Laboratory data

[experimental] Nb (1073 K): resistivity = 43 μΩ cm
[experimental] TaSi2 (silicide on bulk Si): resistivity = 46 μΩ cm
[experimental] Sn (I41/amd, β, 273 K): resistivity = 11.2 μΩ cm
[experimental] Fe (150 K): resistivity = 3.14 μΩ cm
[experimental] Cu (73 K): resistivity = 0.17 μΩ cm
[experimental] Ce (Fm-3m, fcc): resistivity = 81 μΩ cm
[experimental] Mn (α, 293 K): resistivity = 143 μΩ cm
[experimental] Yb (cubic, 290 to 300 K): resistivity = 25 μΩ cm
[experimental] Ag (cubic, purest metal, from measured resistivity-temperature coefficient product, 273 K): resistivity = 1.5 μΩ cm
[experimental] Pb (chemical lead): resistivity = 21 μΩ cm
[experimental] Ag0.148Pd0.852 (15 wt% Ag, 400 K): resistivity = 30.6 μΩ cm
[experimental] W (bcc, 298 K): resistivity = 5 μΩ cm
[experimental] Zn (solid at melting point, 692 K): resistivity = 16.7 μΩ cm
[experimental] Mo (Im-3m, bcc, 273 K): resistivity = 5.2 μΩ cm
[experimental] Mg (hexagonal, along c, 273 K): resistivity = 3.48 μΩ cm
[experimental] Cu0.938Pd0.062 (90 wt% Cu, 400 K): resistivity = 7.74 μΩ cm
[experimental] Mg (293 K): resistivity = 4.4611 μΩ cm
[experimental] ZrC: resistivity = 75 μΩ cm
[experimental] Sn (β, in the basal plane, 298 K): resistivity = 9.9 μΩ cm
[experimental] Ca70Al28Au2 (amorphous, metallic glass): resistivity = 220 μΩ cm
[experimental] Ag0.496Mg0.504 (18.65 wt% Mg, 298 K): resistivity = 4.87 μΩ cm
[experimental] Cd (along c, 298 K): resistivity = 7.79 μΩ cm
[experimental] Sn (α (grey tin), 273 K): resistivity = 300 μΩ cm
[experimental] Tl2Mo6Se6 (beta-batch, approximate, along c, 298 K): resistivity = 100 μΩ cm